Values from experiment

Experiment gives K2Cr2O7 (at 589 nm, lopezite, greatest principal value) a refractive index of 1.8.
Experiments find that CdS (at 625 nm, along c, 293 K) has a refractive index of 2.5.
Experiments find that P2O5 (at 589 nm, R form, greatest principal value) has a refractive index of 1.6.
Experiments find that CsH2AsO4 (at 1064.2 nm, along c, 298 K) has a refractive index of 1.5.